Rh17Ge22 (tetragonal, Nowotny chimney-ladder) | lab-measured | unit cell a = 5.603 Å